Reported measurements

By experiment, one obtains for LiF (main oscillator of two-oscillator fit, 605 K) a zone-centre TO phonon of 293 cm⁻¹. By experiment, one obtains for InSb a zone-centre TO phonon of 185 cm⁻¹. By experiment, one obtains for PbS a zone-centre TO phonon of 64.9 cm⁻¹. Measurements on CoO (Fm-3m, NaCl type) yield a zone-centre TO phonon of 347 cm⁻¹. Measurements on Si (substrate Raman line) yield a zone-centre TO phonon of 521 cm⁻¹. Measurements on KCl (Fm-3m, film, NaCl structure, 90 K) yield a zone-centre TO phonon of 150 cm⁻¹. By experiment, one obtains for CdTe (film, 2.4 um thick film on Al) a zone-centre TO phonon of 137 cm⁻¹. Measurements on Mg0.60Zn0.40O (film, cubic, lower-frequency, weaker of two TO modes) yield a zone-centre TO phonon of 389 cm⁻¹. Measurements on Si (film, P-doped polycrystalline film, PH3/SiH4 0.10%, partly amorphous, 298 K) yield a zone-centre TO phonon of 517.28 cm⁻¹. By experiment, one obtains for GaN (F-43m, 3C, zero-pressure value of linear fit) a zone-centre TO phonon of 553 cm⁻¹. Measurements on In0.75Ga0.25As (F-43m, polycrystal, zincblende, InAs-type mode, 298 K) yield a zone-centre TO phonon of 222 cm⁻¹. By experiment, one obtains for MgTe (300 K) a zone-centre TO phonon of 235 cm⁻¹.